formula	work of adhesion (measured) [J/m²]
SiC (ceramic, liquid metal with 0.1 at% Si, reaction-bonded SiC, with Sn, 1373 K)	0.163
Al2O3 (liquid metal with 2 at% Ti, Ti2O3 interlayer forms, with Au0.98Ti0.02, 1423 K)	1.1
C (graphite, liquid metal, with Pd, 1833 K)	2.5
UO2 (liquid metal, with Ni)	1.49
Al2O3 ((0001) face, liquid metal, with Cr)	2.02
SiC (ceramic, liquid metal with 4.3 at% Si, reaction-bonded SiC, with Cu, 1408 K)	0.898
C (Fd-3m, diamond, liquid metal, with Sn, 1423 K)	0.185
Al2O3 (R-3c, (0001) face, α, liquid metal, in vacuum, with Sn)	0.302
BeO (liquid metal, hydrogen atmosphere, with Ni)	0.187
CeO1.9 ((111) face, solid metal particles, ultrahigh vacuum, with Ag)	2.3
TiC (ceramic, liquid metal, reactive wetting, after 120 min in argon, with Al0.827Cu0.173, 1273 K)	1.307
SiO2 (liquid metal, in ultrahigh vacuum, with Sn, 505 K)	0.253
C (Fd-3m, diamond, liquid metal, with Au, 1273 K)	0.12
SiC (liquid silicon, with Si, 1753 K)	1.32
Al2O3 (R-3c, α, liquid metal, high vacuum, randomly oriented surface, with Cu, 1373 K)	0.5
NiO (liquid metal, with Ni)	3.57
Al2O3 (liquid metal, with Sn, 1373 K)	0.204
MgO ((111) face, liquid metal, purified H2, as-received surface, with Sn, 873 K)	0.084
C (graphite, liquid metal, with Sb)	0.08
BN (hexagonal, liquid metal, with Ge, 1373 K)	0.165
SiO2 (liquid metal, in He, with Pb, 1000 K)	0.203
Al2O3 (sapphire, liquid metal, ZrO2 reaction layer at interface, corrected to 1500 C, with Ni0.99Zr0.01, 1773 K)	0.5
Al2O3 (α, liquid metal, approximate value, with Si)	0.9
Al2O3 (solid gamma-Fe, with Fe, 1273 K)	0.8